Measured properties

composition & method & density [g/cm³] \\
\hline
CO2 (solid, 194 K) & experiment & 1.6 \\
TmAl3 & experiment & 5.6 \\
Mn2GeO4 (Pnma, α, olivine type) & experiment & 4.8 \\
In(PO3)3 (monoclinic, calculated from lattice parameters) & experiment & 3.4 \\
Zn2(AsO4)(OH) (Pnnm, adamite, specific gravity of natural mineral) & experiment & 4.4 \\
TiB2 & experiment & 4.5 \\
ZrF4(H2O)3 (P-1) & experiment & 2.8 \\
MgO & experiment & 3.6 \\
Ac (Fm-3m, fcc, 293 K) & experiment & 10 \\
HgBr2 (293 K) & experiment & 6.1 \\
KAlSi3O8 (orthoclase, monoclinic, 298 K) & experiment & 2.6 \\
U(MoO4)2(OH)2(H2O)2 (iriginite) & experiment & 3.8 \\
ThB18 & experiment & 4.4 \\
CaMn4Si5O15 (rhodonite, natural mineral) & experiment & 3.6 \\
Al2(PO4)(VO4)(H2O)6 (P2/m, metaschoderite, measured specific gravity) & experiment & 1.9 \\
SiO2 (P3121, low quartz, given as specific gravity) & experiment & 2.6 \\